Laboratory data

Measurements on U3Sb4 yield a melting point of 1690 °C. By experiment, one obtains for Fe3P (with decomposition) a melting point of 1170 °C. By experiment, one obtains for TaC (fcc) a melting point of 3980 °C. By experiment, one obtains for MgCl2(H2O)6 a melting point of 117 °C. Measurements on S (β (monoclinic)) yield a melting point of 120 °C. Measurements on Cu3As (hexagonal) yield a melting point of 830 °C. Measurements on NiBr2 (CdCl2 type) yield a melting point of 963 °C. By experiment, one obtains for K0.5Na0.5NbO3 (ceramic, solidus temperature) a melting point of 1140 °C. Measurements on K2Mg2(SO4)3 yield a melting point of 927 °C. Measurements on RbBr0.48I0.52 (solid solution, melting minimum) yield a melting point of 618 °C. By experiment, one obtains for Cu2CdGeSe4 (incongruent) a melting point of 830 °C. By experiment, one obtains for Pb2B2O5 (incongruent) a melting point of 491 °C.